## Ag (Fm-3m, at 589 nm, ccp)
Measured results
reflectance: 94 %

## Pb14As6S23 (P21/m, at 580 nm, jordanite, R1, lower polarised reflectance)
Measured results
reflectance: 38 %

## MnO(OH) (at 550 nm, manganite, middle principal value)
Measured results
reflectance: 17 %

## Au (at 541 nm, native gold, fineness 1000)
Measured results
reflectance: 72 %

## C (P63/mmc, at 600 nm, graphite, in the basal plane)
Measured results
reflectance: 22 %

## CuAuTe4 (at 580 nm, kostovite, R2, higher-reflectance polarisation)
Measured results
reflectance: 61 %

## Ag1.18Cu0.82S (at 580 nm, mckinstryite, R1, polished section)
Measured results
reflectance: 23 %

## Cu (at 2000 nm, polished surface)
Measured results
reflectance: 96 %

## Ag (at 1400 nm)
Measured results
reflectance: 97 %

## MnFe2O4 (jacobsite, white light (3050 K source), relative to pyrite 54.5%, 298 K)
Measured results
reflectance: 18 %

## Rh (at 600 nm)
Measured results
reflectance: 78 %

## Ag (at 395 nm)
Measured results
reflectance: 87 %